{"formula": "SiC (approximate, 1273 K)", "source": "measured", "linear thermal expansion coefficient [10⁻⁶/K]": 5}
{"formula": "UO2 (uraninite, 298 K)", "source": "measured", "linear thermal expansion coefficient [10⁻⁶/K]": 8.2}
{"formula": "BN (ceramic, hot-pressed, textured, along parallel to hot-pressing direction, 293 to 1273 K)", "source": "measured", "linear thermal expansion coefficient [10⁻⁶/K]": 7.5}
{"formula": "CaLa4(SiO4)3O (apatite, along a, 298 to 1253 K)", "source": "measured", "linear thermal expansion coefficient [10⁻⁶/K]": 10.2}
{"formula": "Al2O3 (ceramic, 99% alumina ceramic, 298 to 773 K)", "source": "measured", "linear thermal expansion coefficient [10⁻⁶/K]": 7.4}
{"formula": "LaF3 (hexagonal)", "source": "measured", "linear thermal expansion coefficient [10⁻⁶/K]": 17}
{"formula": "Ho (hexagonal)", "source": "measured", "linear thermal expansion coefficient [10⁻⁶/K]": 11.2}
{"formula": "La0.84Sr0.16MnO3", "source": "measured", "linear thermal expansion coefficient [10⁻⁶/K]": 11.62}
{"formula": "Sm(Co0.80Cu0.20)5 (polycrystal, oriented sintered magnet, in the basal plane)", "source": "measured", "linear thermal expansion coefficient [10⁻⁶/K]": 12.48}
{"formula": "Pb (typical value for piping material, 273 to 373 K)", "source": "measured", "linear thermal expansion coefficient [10⁻⁶/K]": 29.7}
{"formula": "UN (face-centered cubic, 1273 K)", "source": "measured", "linear thermal expansion coefficient [10⁻⁶/K]": 9.4}
{"formula": "Al6Si2O13 (mullite, along c)", "source": "measured", "linear thermal expansion coefficient [10⁻⁶/K]": 5.7}